Na2SiO3(H2O)5 | measured | density 1.8 g/cm³
Fe0.651Ni0.349 | measured | density 8.2 g/cm³
BeAl2O4 (chrysoberyl, natural cat's-eye) | measured | density 3.7 g/cm³
GaAs (zinc-blende, X-ray density from lattice constant) | measured | density 5.3 g/cm³